When OsAs2 (Pnnm, marcasite, for As-As) is measured, the bond length is 2.48 Å.
Researchers measured (NH4)2(H3O)0.17Pt(CN)4Cl0.42(H2O)3 (intrachain Pt-Pt distance, for Pt-Pt) and found that its bond length is 2.93 Å.
When LiBrO2(H2O) (Pbca, for Br-O) is measured, the bond length is 1.825 Å.
Researchers measured Mg3Al2Si3O12 (Ia-3d, garnet, X site, shorter of two sets of four, for Mg-O) and found that its bond length is 2.197 Å.
When Mo6Cl12 (terminal Cl, for Mo-Cl) is measured, the bond length is 2.5 Å.
Researchers measured Gd2BrC (P63/mmc, powder, for Gd-Br) and found that its bond length is 3.184 Å.
When V3Ga (Pm-3n, A15 (Cr3Si type), for V-Ga) is measured, the bond length is 2.7 Å.
When CuBr (F-43m, zincblende, for Cu-Br) is measured, the bond length is 2.46 Å.
Researchers measured V3As2 (P4/m, shortest, for V-As) and found that its bond length is 2.43 Å.
When Cu2P2O7 (α, average, terminal O, for P-O) is measured, the bond length is 1.53 Å.
Researchers measured KCuF3 (shortest bonds of distorted octahedron, for Cu-F) and found that its bond length is 1.89 Å.
When NdN (Fm-3m, NaCl type, for Nd-N) is measured, the bond length is 2.57 Å.
When PuRu2 (Fd-3m, Cu2Mg type, for Pu-Ru) is measured, the bond length is 3.099 Å.
Researchers measured GdTe (Fm-3m, NaCl type (B1), for Gd-Te) and found that its bond length is 3.07 Å.
When LiTaO3 (R3c, shorter Ta-O bonds, for Ta-O) is measured, the bond length is 1.909 Å.
Researchers measured SrF2 (for Sr-F) and found that its bond length is 2.511 Å.